LiGaO2 (orthorhombic) by measurement -> elastic constant C66 69 GPa
Mg2SiO4 (forsterite) by measurement -> elastic constant C66 80.9 GPa
NH4H2PO4 (tetragonal, 293 K) by measurement -> elastic constant C66 6.1 GPa
CaSO4 (anhydrite, 298 K) by measurement -> elastic constant C66 9.3 GPa
BaTiO3 (tetragonal, constant electric field (E = 0)) by measurement -> elastic constant C66 113 GPa
PbMoO4 by measurement -> elastic constant C66 33.7 GPa
Ga (orthorhombic, adiabatic, 273 K) by measurement -> elastic constant C66 39.2 GPa
Lu (P63/mmc, hcp, 300.1 K) by measurement -> elastic constant C66 27.1 GPa
In (bct, 300 K) by measurement -> elastic constant C66 11.9 GPa
Hf (P63/mmc, hcp, contains 4.1 mass% Zr, 573 K) by measurement -> elastic constant C66 44.3 GPa
Fe2SiO4 (700 K) by measurement -> elastic constant C66 51 GPa
KH2PO4 (I-42d, constant electric field, 298 K) by measurement -> elastic constant C66 6.4 GPa